NaCl | lab-measured | electronic permittivity 2.2